Values from experiment

When TlCl is measured, the elastic constant C11 is 40.1 GPa.